{"formula": "NaBi (P4/mmm, tetragonal)", "source": "measured", "unit cell": "a = 3.47 Å, c = 4.81 Å"}
{"formula": "Fe0.562Cr0.242Mo0.196 (I-43m, χ (α-Mn type), composition converted from nominal wt%)", "source": "measured", "unit cell": "a = 8.991 Å"}
{"formula": "MnFe2O4 (Fd-3m, spinel, cation distribution parameter 0.8)", "source": "measured", "unit cell": "a = 8.5 Å"}
{"formula": "NiP2 (monoclinic)", "source": "measured", "unit cell": "a = 6.366 Å, b = 5.615 Å, c = 6.071 Å"}
{"formula": "Ca4Al2(OH)12(CO3)(H2O)5 (monocarbonate, disordered, triclinic cell)", "source": "measured", "unit cell": "a = 5.742 Å, b = 5.744 Å, c = 15.091 Å"}
{"formula": "RbMnF3 (perovskite type)", "source": "measured", "unit cell": "a = 4.25 Å"}
{"formula": "Bi0.96Sm0.04FeO3 (R3c, ceramic, perovskite, R3c)", "source": "measured", "unit cell": "a = 5.58 Å, c = 13.855 Å"}
{"formula": "NaMgF3 (GdFeO3 type)", "source": "measured", "unit cell": "a = 5.35 Å, b = 5.474 Å, c = 7.652 Å"}
{"formula": "LaMn0.4Fe0.6O3 (perovskite, Pbnm)", "source": "measured", "unit cell": "a = 5.54 Å, b = 5.531 Å, c = 7.833 Å"}
{"formula": "Ba3Fe2Fe24O41 (Z-type hexaferrite)", "source": "measured", "unit cell": "a = 5.88 Å, c = 52.3 Å"}
{"formula": "K6Ti2O7", "source": "measured", "unit cell": "a = 6.582 Å, b = 9.318 Å, c = 11.269 Å"}
{"formula": "Au3Hg (P63/mmc, hexagonal, synthetic)", "source": "measured", "unit cell": "a = 2.918 Å, c = 4.811 Å"}
{"formula": "BPO4 (quartz type)", "source": "measured", "unit cell": "a = 4.47 Å, c = 9.926 Å"}
{"formula": "K4SnSe4 (orthorhombic)", "source": "measured", "unit cell": "a = 14.714 Å, b = 10.323 Å, c = 8.248 Å"}
{"formula": "MnBr2 (P-3m1, CdI2 type)", "source": "measured", "unit cell": "c = 6.271 Å"}
{"formula": "Ba2MnTeO6 (cubic ordered perovskite)", "source": "measured", "unit cell": "a = 8.19 Å"}
{"formula": "BrF3 (148 K)", "source": "measured", "unit cell": "b = 7.35 Å"}
{"formula": "YbC2 (I4/mmm, tetragonal CaC2 type)", "source": "measured", "unit cell": "a = 3.639 Å, c = 6.11 Å"}
{"formula": "Sm0.4Tm0.6S (film, polycrystalline film)", "source": "measured", "unit cell": "a = 5.64 Å"}
{"formula": "Tl3CrF6 (cubic high-temperature form)", "source": "measured", "unit cell": "a = 8.98 Å"}
{"formula": "Ba(Ni0.5W0.5)O3 (perovskite, (NH4)3FeF6 type)", "source": "measured", "unit cell": "a = 8.066 Å"}
{"formula": "VO (Fm-3m, rock-salt)", "source": "measured", "unit cell": "a = 4.093 Å"}
{"formula": "TmH3 (P63/mmc, LaF3 type (tysonite))", "source": "measured", "unit cell": "a = 3.599 Å, c = 6.489 Å"}
{"formula": "DyCr3S6 (orthorhombic)", "source": "measured", "unit cell": "a = 12.78 Å"}
{"formula": "DyVO4 (I41/amd, ZrSiO4 type)", "source": "measured", "unit cell": "a = 7.09 Å, c = 6.27 Å"}
{"formula": "Fe3O4 (cubic)", "source": "measured", "unit cell": "a = 8.4 Å"}
{"formula": "Al2O3 (R-3c, sapphire (corundum, α), 295.65 K)", "source": "measured", "unit cell": "a = 4.759 Å, c = 12.992 Å"}
{"formula": "Al77.5Co22.5 (decagonal quasicrystal, period along tenfold axis, rounded, along c)", "source": "measured", "unit cell": "c = 16 Å"}
{"formula": "Na5Fe2CoF14 (powder, chiolite type, tetragonal, 298 K)", "source": "measured", "unit cell": "a = 7.33 Å, c = 10.34 Å"}
{"formula": "Cu2MnGeS4", "source": "measured", "unit cell": "a = 7.635 Å, b = 6.527 Å, c = 6.244 Å"}
{"formula": "ZrSi0.7AsTe0.3 (tetragonal, approximate composition from microprobe)", "source": "measured", "unit cell": "a = 3.702 Å, c = 8.346 Å"}
{"formula": "NaAlSi2O6(H2O) (Ia-3d, analcite)", "source": "measured", "unit cell": "a = 13.7 Å"}